By experiment, one obtains for KI (Fm-3m) a Debye temperature of 132 K. By experiment, one obtains for Si (from elastic constants, elastic) a Debye temperature of 646 K. Measurements on Nb (effective bulk value, high-energy LEED limit, diffraction) yield a Debye temperature of 281 K. By experiment, one obtains for Pb (calorimetric) a Debye temperature of 90 K. By experiment, one obtains for Li2Pd3B (P4332, polycrystal, normal state in 7 T, calorimetric) a Debye temperature of 221 K. By experiment, one obtains for Ca (Debye fit near T = 0.3 theta, calorimetric) a Debye temperature of 230 K. Measurements on Kr (solid, for T near half the Debye temperature, calorimetric) yield a Debye temperature of 60 K. Measurements on Rh (for T near half the Debye temperature, calorimetric) yield a Debye temperature of 350 K. By experiment, one obtains for Pd (extrapolated to 0 K, 99.999% pure, calorimetric) a Debye temperature of 267 K. Measurements on Na (fitted to heat capacity curve, calorimetric) yield a Debye temperature of 172 K. Measurements on Ge (mostly from low-temperature calorimetry) yield a Debye temperature of 374 K. By experiment, one obtains for NaF (Fm-3m, rocksalt, low-temperature limit, calorimetric) a Debye temperature of 488 K. Measurements on InSe (hexagonal) yield a Debye temperature of 190 K. Measurements on Nb3Sn (elastic, 100 K) yield a Debye temperature of 265 K. By experiment, one obtains for Ne (solid, from measurements near half the Debye temperature) a Debye temperature of 60 K. Measurements on HgS (extrapolated to 0 K, calorimetric, 0 K) yield a Debye temperature of 152 K. By experiment, one obtains for K (approximate value) a Debye temperature of 90 K. Measurements on Te (trigonal) yield a Debye temperature of 153 K. By experiment, one obtains for VO1.998 (from heat capacity at 50-100 K, calorimetric) a Debye temperature of 780 K. By experiment, one obtains for Pt (Fm-3m, fcc, bulk value) a Debye temperature of 234 K. By experiment, one obtains for FeCr2S4 (Fd-3m, cubic spinel, Moessbauer Debye temperature) a Debye temperature of 250 K. Measurements on Ru yield a Debye temperature of 600 K. By experiment, one obtains for Ce (determined at low temperature) a Debye temperature of 139 K. By experiment, one obtains for C4KHg a Debye temperature of 269 K.